Laboratory data

composition & method & static permittivity \\
\hline
Mg4Nb1.5Ta0.5O9 (ceramic, microwave frequency) & experiment & 11.9 \\
Ta2O5 (amorphous, film, approximate, sol-gel film annealed below 600 C, contains voids) & experiment & 16 \\
NH4H2PO4 (unclamped, in the basal plane) & experiment & 56 \\
Ba3MgTa2O9 (ceramic, hexagonal perovskite, at 10 GHz, may be lightly doped (Mn or Nb)) & experiment & 25 \\
CaLa8Ti9O31 (ceramic, layered perovskite, n = 4.5, at 3.65 GHz) & experiment & 54.9 \\
BeO (ceramic, 99.5% beryllia substrate) & experiment & 6.6 \\
Al2O3 (sapphire, approximate, along c) & experiment & 11.4 \\
CsPbCl3 (at 0.1-1 MHz, 300 K) & experiment & 14.37 \\
PbS (from reflection spectrum between 500 and 2000 um) & experiment & 150 \\
KTaO3 (298 K) & experiment & 239 \\
BaTiO3 (tetragonal, clamped (constant strain), single-domain, along a, 298 K) & experiment & 1970 \\
Pb0.7Sr0.3Nb2O6 (ceramic) & experiment & 502 \\
Sr2YbSbO6 (tetragonal, at 1 MHz) & experiment & 11.2 \\
Ga0.1Al0.9PO4 (clamped, at 30 MHz, along c) & experiment & 4.99 \\
ZnSe (low frequency, unclamped) & experiment & 9.1 \\
S (along c) & experiment & 4.773 \\
Hf0.5Zr0.5O2 (film, mixed orthorhombic/tetragonal, 10 nm ALD film, oxygen-deficient (0.1 s ozone dose), 1 kHz, zero bias, 298 K) & experiment & 61 \\
Al2O3 (ceramic, 99.5% Al2O3, at 1 kHz, 298 K) & experiment & 9.8 \\
KCl (sylvite) & experiment & 5 \\
ZnSe (clamped and unclamped equal, at 10 kHz, along a, 298 K) & experiment & 9.12 \\
Y3Al5O12 (YAG) & experiment & 10.8 \\
Ba0.5Sr0.5TiO3 (film, 100-200 nm thick film on SrRuO3) & experiment & 360 \\
ZnS (hexagonal 6mm, unclamped (constant stress), along c) & experiment & 8.7 \\
SiC (hexagonal, c = 1.5117 nm) & experiment & 10.32 \\